Reported measurements

## PdS (P42/m, B34)
Measured results
unit cell: a = 6.429 Å, c = 6.608 Å

## Na0.92K0.04Ca0.02Al1.99Fe0.03Mg0.01Al1.06Si2.94O10(OH)2 (paragonite 2M1)
Measured results
unit cell: a = 5.128 Å, b = 8.898 Å, c = 19.287 Å